Ga (3d3/2, for Ga) by measurement -> core-level binding energy 18.7 eV
CdSe (3d5/2, for Cd) by measurement -> core-level binding energy 405.1 eV
Ru(NH3)6Cl2 (3d5/2, for Ru) by measurement -> core-level binding energy 279.5 eV
Bi (4p1/2, for Bi) by measurement -> core-level binding energy 805 eV
B (B 1s, for B) by measurement -> core-level binding energy 186.5 eV
Nd (5p, doublet unresolved, for Nd) by measurement -> core-level binding energy 21.1 eV
WO3 (amorphous, film, 1s, CVD film deposited at 400 C, for O) by measurement -> core-level binding energy 530.8 eV
Co (2p3/2, relative to Fermi level, for Co) by measurement -> core-level binding energy 778.1 eV
Ti2InC (1s, for C) by measurement -> core-level binding energy 281.1 eV
CuInSe2 (3d3/2, p-type, below sputtered-off oxide layer, for In) by measurement -> core-level binding energy 451.9 eV
C3N4 (powder, graphitic, 1s, sp2 nitrogen in C=N-C, for N) by measurement -> core-level binding energy 398.8 eV
SnS (3d5/2, for Sn) by measurement -> core-level binding energy 485.6 eV
(Al0.35Ga0.65)2O3 (film, Ga 2p3/2, for Ga) by measurement -> core-level binding energy 1118.3 eV
Ti (2p, metallic Ti, for Ti) by measurement -> core-level binding energy 454.1 eV
Cr(OH)3 (film, Cr 2p3/2, in outer corrosion film on steel, for Cr) by measurement -> core-level binding energy 577.69 eV
Te (3d3/2, for Te) by measurement -> core-level binding energy 583 eV
YbInCu4 (3d3/2, Yb2+ (4f14) component, approximate, 27-140 K, for Yb) by measurement -> core-level binding energy 1567 eV
MoO3 (film, 3d5/2, component in Cr-Mo-N film, for Mo) by measurement -> core-level binding energy 232.2 eV
ZrO2 (3d, for Zr) by measurement -> core-level binding energy 182.9 eV
HfO2 (film, 4f5/2, Hf4+ component, C 1s at 285.0 eV, for Hf) by measurement -> core-level binding energy 18.83 eV
Li2Si2O5 (polycrystal, Li 1s, higher-energy of two components, glass ceramic crystallized at 1 atm, for Li) by measurement -> core-level binding energy 55.6 eV
SiO2 (α-cristobalite, 2p, for Si) by measurement -> core-level binding energy 103.25 eV
Nb (3d5/2, for Nb) by measurement -> core-level binding energy 202.2 eV
FeS2 (Pa-3, powder, pyrite, lower-energy S component, line not stated; surface oxidised at pH 11, for S) by measurement -> core-level binding energy 162.21 eV